Reported measurements

Task: give the experimental result for FeSO4(H2O)7 (monoclinic, monoclinic, unique axis along z).
Answer: elastic constant C45 0.1 GPa